Experimental results

Q: What unit cell has been measured for Ca3Si6O15(H2O)7 (nekoite)?
A: a = 7.588 Å, b = 9.793 Å, c = 7.339 Å.

Q: What unit cell has been measured for AgNO3 (R-3c, calcite type, 423 K)?
A: a = 5.168 Å, c = 16.903 Å.

Task: give the experimental result for Cs2SnP2Se6 (monoclinic, 100 K).
Answer: unit cell a = 10.116 Å, b = 12.787 Å, c = 11.083 Å

Task: give the experimental result for Ni(NH3)6(BF4)2 (J1_1 type).
Answer: unit cell a = 11.29 Å

Task: give the experimental result for Ga2Te3.
Answer: unit cell a = 5.909 Å

Task: give the experimental result for CeAl3(PO4)2(OH)6 (R-3m, alunite-type).
Answer: unit cell a = 6.972 Å, c = 16.261 Å

Task: give the experimental result for InBi (P4/nmm, anti-PbO type).
Answer: unit cell a = 5.005 Å, c = 4.771 Å

Task: give the experimental result for Na0.8Rh4Sb11Sn (Im-3, filled skutterudite).
Answer: unit cell a = 9.258 Å

Task: give the experimental result for B13.8C1.5 (R-3m).
Answer: unit cell a = 5.672 Å, c = 12.143 Å

Task: give the experimental result for Ba(La0.67W0.33)O3 ((NH4)3FeF6 type).
Answer: unit cell a = 8.58 Å

Q: What unit cell has been measured for Ni3Sn2 (room-temperature form, NiAs type)?
A: a = 4.09 Å.

Task: give the experimental result for Pb2Bi4Ti5O18.
Answer: unit cell c = 49.7 Å

Task: give the experimental result for CuNa3P3O10(H2O)12.
Answer: unit cell a = 15.052 Å, b = 9.234 Å, c = 14.767 Å

Q: What unit cell has been measured for AlPO4 (P3121, berlinite, 298 K)?
A: a = 4.942 Å, c = 10.97 Å.

Task: give the experimental result for Lu2O3 (Ia-3, bixbyite).
Answer: unit cell a = 10.396 Å

Q: What unit cell has been measured for ScAs (Fm-3m, NaCl type, 298 K)?
A: a = 5.464 Å.